{"formula": "Ge (from single-crystal elastic constants, 300 K)", "source": "experimental", "bulk modulus [GPa]": 75}
{"formula": "SiO2 (P42/mnm, stishovite, isothermal)", "source": "experimental", "bulk modulus [GPa]": 284}
{"formula": "KCl (Fm-3m, rock salt, isothermal, 295 K)", "source": "experimental", "bulk modulus [GPa]": 17}
{"formula": "CeCu2Si2", "source": "experimental", "bulk modulus [GPa]": 125}
{"formula": "BeF2 (amorphous, adiabatic)", "source": "experimental", "bulk modulus [GPa]": 19}
{"formula": "BeO (P63mc, polycrystal, bromellite, isothermal, 298 K)", "source": "experimental", "bulk modulus [GPa]": 219}
{"formula": "Ag (Fm-3m, fcc)", "source": "experimental", "bulk modulus [GPa]": 99}
{"formula": "BeO (P63mc, room temperature or extrapolated to static limit)", "source": "experimental", "bulk modulus [GPa]": 214}
{"formula": "SiC (ceramic, sintered, 1673 K)", "source": "experimental", "bulk modulus [GPa]": 186}
{"formula": "NaF (Pm-3m, B2, high-pressure phase, extrapolated to zero pressure)", "source": "experimental", "bulk modulus [GPa]": 103}
{"formula": "NaCl (powder, B2, isothermal, high-pressure phase, extrapolated to zero pressure, derivative assumed 4)", "source": "experimental", "bulk modulus [GPa]": 36}
{"formula": "Ca0.75Fe4Sb12 (Im-3, polycrystal, skutterudite, 99% dense, 298 K)", "source": "experimental", "bulk modulus [GPa]": 73}